Laboratory data

Dy5Ga3 (I4/mcm, Cr5B3 type) | lab-measured | unit cell a = 7.63 Å, c = 14.02 Å
Ba3BiO3Cl3 | lab-measured | unit cell a = 7.05 Å, b = 11.99 Å, c = 12.09 Å
KMnF3 (perovskite) | lab-measured | unit cell a = 4.19 Å
KAgSe (P4/nmm, PbFCl type) | lab-measured | unit cell a = 4.52 Å, c = 7.59 Å
Fe0.5Mn0.5WO4 (wolframite) | lab-measured | unit cell a = 4.78 Å, b = 5.73 Å, c = 4.98 Å
Cs3Re3Cl12 | lab-measured | unit cell a = 14.09 Å, b = 14.05 Å, c = 10.67 Å
Ba3Ce2(CO3)5F2 (cebaite-(Ce)) | lab-measured | unit cell a = 21.43 Å
FeF2 (rutile) | lab-measured | unit cell a = 4.68 Å, c = 3.3 Å
RbTi2B(PO4)4(H2O) (tetragonal) | lab-measured | unit cell a = 6.31 Å, c = 16.41 Å
MnFe2(PO4)2(OH)2(H2O) (kryzhanovskite, Pbna setting) | lab-measured | unit cell a = 9.45 Å, b = 10.01 Å, c = 8.18 Å
NaNbO3 (lueshite, orthorhombic) | lab-measured | unit cell a = 5.51 Å, b = 5.53 Å, c = 15.5 Å
Hg3S2ClI (monoclinic) | lab-measured | unit cell a = 16.83 Å, b = 9.12 Å, c = 13.16 Å
Ni3Sn (P63/mmc, DO19 (r)) | lab-measured | unit cell a = 5.29 Å, c = 4.24 Å
AgGaSe2 | lab-measured | unit cell a = 5.99 Å, c = 10.88 Å
Ga2LiRh (Fm-3m, filled CaF2 type) | lab-measured | unit cell a = 6.01 Å
Ho6NiSi2S14 (hexagonal) | lab-measured | unit cell a = 9.73 Å, c = 5.67 Å
W4Nb26O77 (powder, monoclinic cell) | lab-measured | unit cell a = 29.66 Å, b = 3.82 Å, c = 25.95 Å
Mn3Zn0.99N (Pm-3m, polycrystal, antiperovskite, paramagnetic cubic phase, 190 K) | lab-measured | unit cell a = 3.89 Å
CoAsS (cobaltite) | lab-measured | unit cell a = 5.61 Å
KNiF3 (Pm-3m, cubic perovskite) | lab-measured | unit cell a = 4.01 Å
Li2MnZrF8 (I-4, Li2CaUF8 type, tetragonal) | lab-measured | unit cell a = 5.05 Å, c = 10.33 Å
Ge3SnSb2Te7 (trigonal) | lab-measured | unit cell a = 4.25 Å, c = 73.47 Å
CW2 (cubic fcc) | lab-measured | unit cell a = 4.25 Å
Zn2GeO4 | lab-measured | unit cell a = 14.22 Å, c = 9.48 Å